Experimental results

formula	melting point (lab-measured) [°C]
Mn2SiO4	1365
Cs3CdCl5	456
MgO (in CO and N2)	2852
S (rhombic α)	113
KF (Fm-3m, NaCl structure)	858
MoC (approximate)	2690
Pt0.664Rh0.239Ru0.097 (solidus)	1880
Cr23C6	1500
SrAl2Si2O8	1660
Cs4PbBr6 (incongruent)	490
Ir3Hf (Pm-3m, L1_2)	2470
K2SO4 (powder)	1069.2
Ni (Fm-3m, fcc)	1450
LiTl (congruent)	520
Al2O3 (polycrystal, fibre, listed as melting or softening point)	2045
AsF3	-13